Cs2(VO)(P2O7) by measurement -> unit cell a = 13.28 Å, b = 7.25 Å, c = 9.52 Å
RbTb2Fe4As4O2 (I4/mmm, 12442) by measurement -> unit cell a = 3.89 Å, c = 31.28 Å
Ag2GeS3 (orthorhombic) by measurement -> unit cell c = 6.34 Å
Ba(ClO4)2(H2O)3 (P63/m) by measurement -> unit cell a = 7.28 Å, c = 9.64 Å
(NH4)Cr(SO4)2 (H3_2 type) by measurement -> unit cell a = 4.79 Å, c = 8.39 Å
Ca3NiMnO6 (R-3c, K4CdCl6 type) by measurement -> unit cell a = 9.1 Å, c = 10.57 Å
Hf (hexagonal) by measurement -> unit cell a = 3.19 Å, c = 5.05 Å
BiMnO3 (triclinic perovskite type) by measurement -> unit cell a = 3.93 Å, b = 3.98 Å, c = 3.93 Å